Values from experiment

Bi1.6Pb0.4Sr2CaCu2O8 (Bi-2212) was studied experimentally, and its superconducting temperature equals 98 K.